{"formula": "Si (indirect; spin-orbit splitting averaged out, 0.015 eV added to measured gap, 298 K)", "source": "experimental", "band gap [eV]": 1.13}
{"formula": "C60 (fullerene, approximate value)", "source": "experimental", "band gap [eV]": 2.1}
{"formula": "GaP (indirect, X minimum, 300 K)", "source": "experimental", "band gap [eV]": 2.26}
{"formula": "CdS (direct)", "source": "experimental", "band gap [eV]": 2.58}
{"formula": "GaP (near room temperature)", "source": "experimental", "band gap [eV]": 2.26}
{"formula": "SnTe (Fm-3m, NaCl type, direct, low temperature)", "source": "experimental", "band gap [eV]": 0.3}
{"formula": "Cu2ZnGeS4", "source": "experimental", "band gap [eV]": 2.2}
{"formula": "CuInSe2 (I-42d, film, chalcopyrite, direct, absorption, 100 K)", "source": "experimental", "band gap [eV]": 0.99}